Experimental results

## Cd3Nb (Pm-3m, ordered Cu3Au type)
Measured results
unit cell: a = 4.215 Å

## PtSb (P63/mmc, NiAs type, 298 K)
Measured results
unit cell: a = 4.126 Å, c = 5.481 Å

## MgSO4(H2O)6 (hexahydrite)
Measured results
unit cell: a = 10.06 Å, b = 7.16 Å, c = 24.39 Å

## (SnSe)1.143VSe2 (film, misfit layer, Sn1-xBixSe sublattice)
Measured results
unit cell: a = 5.935 Å

## Si (diamond-type cubic)
Measured results
unit cell: a = 5.426 Å

## Be2SiO4 (R-3, phenakite)
Measured results
unit cell: a = 12.474 Å, c = 8.251 Å

## KH2PO4 (I-42d, tetragonal, 293 K)
Measured results
unit cell: a = 7.452 Å, c = 6.959 Å

## FeAs2 (loellingite, 298 K)
Measured results
unit cell: b = 5.984 Å

## SiO2 (α-quartz)
Measured results
unit cell: a = 4.9 Å, c = 5.397 Å

## Sm7O6(BO3)(PO4)2 (monoclinic)
Measured results
unit cell: a = 6.778 Å, b = 17.396 Å, c = 12.218 Å

## SiO2 (Fd-3m, high cristobalite, high-temperature form)
Measured results
unit cell: a = 7.12 Å

## Tb2Co7H6.6
Measured results
unit cell: a = 5.175 Å, c = 38.482 Å

## VO2 (M2 monoclinic)
Measured results
unit cell: a = 9.07 Å, b = 5.8 Å, c = 4.53 Å

## CaCO3 (aragonite)
Measured results
unit cell: a = 5.72 Å, b = 7.94 Å, c = 4.94 Å

## NpS (Fm-3m, NaCl type, 298 K)
Measured results
unit cell: a = 5.527 Å

## YBa2Cu3O6 (tetragonal, oxygen-deficient)
Measured results
unit cell: a = 3.859 Å, c = 11.8 Å

## RbNiCrF6 (powder, cubic)
Measured results
unit cell: a = 10.21 Å

## Zn3(Fe(CN)6)2 (powder, rhombohedral)
Measured results
unit cell: a = 12.604 Å, c = 32.95 Å

## ThS2 (powder, PbCl2 type)
Measured results
unit cell: a = 4.267 Å

## Na8UW10O36(H2O)30 (unique axis c, gamma 96.0 deg)
Measured results
unit cell: a = 18.139 Å, b = 18.509 Å, c = 18.602 Å

## PbCrO4 (crocoite)
Measured results
unit cell: a = 7.11 Å, b = 7.41 Å, c = 6.81 Å

## Cs0.5Fe2F6 (hexagonal tungsten bronze type)
Measured results
unit cell: a = 7.47 Å, c = 7.63 Å

## Pd3B2 (hexagonal)
Measured results
unit cell: a = 6.49 Å, c = 3.43 Å

## BaK2Nb5O14F (tetragonal bronze)
Measured results
unit cell: a = 12.569 Å, c = 4.006 Å

## Mg5Eu (EuMg5 type)
Measured results
unit cell: a = 10.395 Å, c = 10.74 Å

## DyNiSb (F-43m, MgAgAs type (half-Heusler))
Measured results
unit cell: a = 6.298 Å

## Fe(OH)Cl (R-3m, C19 type, a few superstructure lines observed)
Measured results
unit cell: a = 3.4 Å

## Cr3C2 (D5_10)
Measured results
unit cell: a = 11.47 Å, b = 5.54 Å, c = 2.83 Å

## CuCrO2 (R-3m, delafossite)
Measured results
unit cell: a = 2.977 Å, c = 17.111 Å

## NaMg4(Si6O15OH)(OH)2
Measured results
unit cell: a = 10.132 Å, b = 27.12 Å, c = 5.26 Å

## Zr3Al (Pm-3m, L1_2)
Measured results
unit cell: a = 4.373 Å

## TiPt3 (P63/mmc, D0_24)
Measured results
unit cell: a = 5.52 Å, c = 9.019 Å